Laboratory data

[measured] MnS (α, for Mn): effective paramagnetic moment = 5.8 μB
[measured] UGa2 (P6/mmm, AlB2 type, for U): effective paramagnetic moment = 3.2 μB
[measured] V2.3Fe0.7Si (Pm-3n, β-W type, approximate; Curie-Weiss fit after subtracting V3Si susceptibility, for Fe): effective paramagnetic moment = 1.2 μB
[measured] Ce (γ, for Ce, 90 to 293 K): effective paramagnetic moment = 2.6 μB
[measured] EuB6 (for Eu): effective paramagnetic moment = 8.1 μB
[measured] Y(Co0.84Al0.16)2 (for Co): effective paramagnetic moment = 2.1 μB
[measured] CsFeCl4 (for Fe, 298 K): effective paramagnetic moment = 6 μB
[measured] MgAl1.6Mn0.4O4 (cubic spinel, for Mn): effective paramagnetic moment = 5.1 μB